[measured] Al (Fm-3m, fcc, from thermal expansion, bulk modulus and heat capacity): Grüneisen parameter = 2.2
[measured] CoF2 (P42/mnm, rutile, thermodynamic, from Hill average bulk modulus, 298 K): Grüneisen parameter = 0.83
[measured] SrTiO3 (Pm-3m, cubic perovskite, 293 K): Grüneisen parameter = 1.7
[measured] Zr (hexagonal): Grüneisen parameter = 0.92
[measured] KMnF3 (Pm-3m, cubic perovskite, 298 K): Grüneisen parameter = 1.3
[measured] MgO (Fm-3m, rock salt, 293 K): Grüneisen parameter = 1.5
[measured] C (Fd-3m, diamond, 293 K): Grüneisen parameter = 1.1
[measured] LiCl (Fm-3m, NaCl structure): Grüneisen parameter = 1.8
[measured] SrF2 (from thermal expansion, thermal and elastic data, 298 K): Grüneisen parameter = 1.6
[measured] Mg2SiO4 (beta-phase, 1000 K): Grüneisen parameter = 1.3
[measured] As2Se3 (amorphous, 293 K): Grüneisen parameter = 0.6
[measured] KCl (high-temperature harmonic limit, corrected to fixed volume): Grüneisen parameter = 1.4
[measured] GaAs (298 K): Grüneisen parameter = 0.72
[measured] CaF2 (Fm-3m, fluorite, 194.15 K): Grüneisen parameter = 1.7
[measured] V (Im-3m, bcc): Grüneisen parameter = 1.3
[measured] Fe (from cV/beta extrapolated to 0 K): Grüneisen parameter = 1.7
[measured] SiO2 (P42/mnm, stishovite, Hill average from single-crystal constants, 298 K): Grüneisen parameter = 1.3
[measured] MgO (Fm-3m, B1 (NaCl), periclase): Grüneisen parameter = 1.5
[measured] BaF2 (Fm-3m, fluorite, low-temperature limit): Grüneisen parameter = 0.23
[measured] MgAl2O4 (Fd-3m, spinel, natural ordered spinel, 723 K): Grüneisen parameter = 1.3
[measured] RbI (Fm-3m, NaCl structure, 298 K): Grüneisen parameter = 1.5
[measured] Ne (Fm-3m, fcc, low-temperature limit): Grüneisen parameter = 2.6
[measured] Al (273 K): Grüneisen parameter = 2.3
[measured] KCl (800 K): Grüneisen parameter = 1.4
[measured] KCl (Fm-3m, rock salt, 298 K): Grüneisen parameter = 1.4
[measured] ThO2 (high-temperature value): Grüneisen parameter = 2
[measured] Ir (Fm-3m, fcc): Grüneisen parameter = 2.5
[measured] CsCl: Grüneisen parameter = 2
[measured] LiF (low-temperature limit): Grüneisen parameter = 1.6
[measured] CsBr (CsCl type, 140 K): Grüneisen parameter = 2.1
[measured] Ca3Al2(SiO4)3 (grossular garnet, 1000 K): Grüneisen parameter = 1.2
[measured] NaCl (from thermal expansion, compressibility and heat capacity): Grüneisen parameter = 1.5